Values from experiment

CuCl (at 589 nm, cubic, 298 K) by measurement -> refractive index 1.9727
HfSe2 (at 589 nm, middle principal value) by measurement -> refractive index 2.84
K2FeCl5(H2O) (at 589 nm, erythrosiderite, greatest principal value) by measurement -> refractive index 1.8
K2SiO3 (at 589 nm, middle principal value, 298 K) by measurement -> refractive index 1.521